Experimental results

formula	vacancy migration energy (measured) [eV]
KCl (for K)	0.76
ZnS (singly charged vacancy, for Zn)	1
AgCl (for Ag)	0.28
KN3 (for K, in the basal plane)	0.7
NaI (vacancy bound to Ca2+ dopant, not free, for Na)	0.56
CeO2 (attributed, from defect recovery after ion irradiation, for Ce)	2.1
LiF (for F)	0.67
Au	0.84
Pt (average; low quenched-in vacancy concentration)	1.3
Si (other of two values, depending on vacancy charge state (Fermi level); electron-irradiated, 80 to 100 K)	0.33
KI (from doped material, for I)	1.3
BaF2 (free vacancy, for F)	0.57
Se (for Se, in the basal plane, 415 to 488 K)	0.7
Pt (fcc)	1.4
Mo (Im-3m, bcc, monovacancy)	1.4
NaF (for Na)	0.97
CeO2 (Fm-3m, fluorite, doped with up to 0.6% Y2O3, below 600 K, for O)	0.49
KCl (doped material, for Cl)	0.9
Na2S (for S, 623 to 1073 K)	1.2
BaF2 (Fm-3m, fluorite, free vacancy, migration enthalpy, for F)	0.57
Si (doubly negative vacancy, approximate)	0.18
KBr (single vacancy mechanism, for Br)	0.95
Si (n-type, for Si)	0.18
Cu	0.71